Q: What formation enthalpy has been measured for B2O3 (298.15 K)?
A: -1273.5 kJ/mol.

Q: What formation enthalpy has been measured for BeO (wurtzite)?
A: -608 kJ/mol.

Task: give the experimental result for NaTl (Fd-3m, B32).
Answer: formation enthalpy -37.6 kJ/mol

Q: What formation enthalpy has been measured for AgCNO (fulminate, 298 K)?
A: 182 kJ/mol.